Cu (polycrystal, unstressed) | measured | longitudinal speed of sound 4670 m/s
Sn (293 K) | measured | longitudinal speed of sound 3380 m/s
W (body-centered cubic) | measured | longitudinal speed of sound 5174 m/s
SiO2 (amorphous, fused silica) | measured | longitudinal speed of sound 5954 m/s
SiO2 (x-axis propagation, along a) | measured | longitudinal speed of sound 5700 m/s
LiNbO3 (quasi-longitudinal, along Cartesian [011], 298 K) | measured | longitudinal speed of sound 7315 m/s
Sb | measured | longitudinal speed of sound 3420 m/s
Ge (along [100]) | measured | longitudinal speed of sound 4900 m/s
Al | measured | longitudinal speed of sound 6410 m/s
Al (along [100]) | measured | longitudinal speed of sound 6350 m/s
SiO2 (quartz, hypersonic, 20.4 GHz, in the basal plane) | measured | longitudinal speed of sound 5860 m/s
SiC (ceramic, sintered plate, average of nine points) | measured | longitudinal speed of sound 11400 m/s
Ni (approximate typical value, 298 K) | measured | longitudinal speed of sound 5600 m/s
C (Fd-3m, diamond, approximate value) | measured | longitudinal speed of sound 18000 m/s
Mg (P63/mmc, polycrystal, hcp) | measured | longitudinal speed of sound 5797 m/s
BAs (F-43m, zincblende, along [100]) | measured | longitudinal speed of sound 7390 m/s
Al (polycrystal) | measured | longitudinal speed of sound 6379 m/s
Cu (annealed, 298 K) | measured | longitudinal speed of sound 4760 m/s
Be (hexagonal, in the basal plane) | measured | longitudinal speed of sound 12580 m/s
Si (Fd-3m, diamond structure) | measured | longitudinal speed of sound 8433 m/s
Cu (sheet, grade M-1) | measured | longitudinal speed of sound 4660 m/s
SiO2 (quartz, average over crystal directions, 298 K) | measured | longitudinal speed of sound 6050 m/s
Ti (typical value) | measured | longitudinal speed of sound 6100 m/s
Mg | measured | longitudinal speed of sound 5760 m/s